Q: What bond length has been measured for As2S3 (orpiment, average over 2 As sites, for As-S)?
A: 2.28 Å.

Task: give the experimental result for Cu2O (cP6, for Cu-O).
Answer: bond length 1.845 Å

Q: What bond length has been measured for IrAs2 (P21/c, arsenopyrite type, short metal-metal bond, for Ir-Ir, 298 K)?
A: 2.86 Å.

Q: What bond length has been measured for MgSO4(H2O)4 (water H2O(1), second H, for O-H)?
A: 0.951 Å.